{"formula": "LaSi2 (I41/amd, α-ThSi2 type)", "source": "measured", "unit cell": "a = 4.322 Å, c = 13.86 Å"}
{"formula": "NaIn(NCN)2 (orthorhombic)", "source": "measured", "unit cell": "a = 9.613 Å, b = 7.168 Å, c = 6.037 Å"}